- Ca3Co1.6Fe0.4O6 (R-3c, powder, amplitude-modulated or partially disordered, zero net moment): magnetic order (lab-measured) antiferromagnetic
- Ba2Fe6O11: magnetic order (lab-measured) antiferromagnetic
- La0.9Ca0.1MnO3 (20 K): magnetic order (lab-measured) ferromagnetic
- FeOOH (δ (ferroxyhite)): magnetic order (lab-measured) ferrimagnetic
- CrI3 (monolayer, out-of-plane spin polarization): magnetic order (lab-measured) ferromagnetic
- CeTe (Fm-3m, rocksalt): magnetic order (lab-measured) antiferromagnetic
- Fe2O3 (R-3c, α, canted only above 260 K): magnetic order (lab-measured) antiferromagnetic
- Eu: magnetic order (lab-measured) antiferromagnetic
- Fe2.9Ge2 (P63/mmc, powder, B8_2): magnetic order (lab-measured) ferromagnetic
- Cd2Os2O7: magnetic order (lab-measured) antiferromagnetic
- LaFe10.4Si2.6 (Fm-3c, NaZn13 type): magnetic order (lab-measured) ferromagnetic
- Ho(Ir0.7Rh0.3)4B4 (P42/nmc, CeCo4B4 type): magnetic order (lab-measured) antiferromagnetic
- Ge0.9905Mn0.0095Te (polycrystal, 1.2e+21 carriers per cm³, rhombohedrally distorted NaCl): magnetic order (lab-measured) ferromagnetic
- Sm1.2Lu1.8Fe5O12 (Ia-3d, film, garnet): magnetic order (lab-measured) ferrimagnetic
- Ni3Al: magnetic order (lab-measured) ferromagnetic
- Zn0.8Fe0.2O (film, sputtered film on Al2O3 (0001), hysteresis at room temperature, 298 K): magnetic order (lab-measured) ferromagnetic
- CeZn (Pm-3m, CsCl type): magnetic order (lab-measured) antiferromagnetic
- V4O7 (doped with 1 at.% 57Fe, 4.2 K): magnetic order (lab-measured) antiferromagnetic
- Zn0.9Co0.1O (film): magnetic order (lab-measured) ferromagnetic
- EuTiO3 (bulk, unstrained): magnetic order (lab-measured) antiferromagnetic
- FeCl2 (R-3m, metamagnet): magnetic order (lab-measured) antiferromagnetic
- GdAlO3 (orthorhombic perovskite): magnetic order (lab-measured) antiferromagnetic
- Ce0.4La0.6Ru2Si2 (I4/mmm, ThCr2Si2 type): magnetic order (lab-measured) antiferromagnetic
- K2Cr8O16: magnetic order (lab-measured) ferromagnetic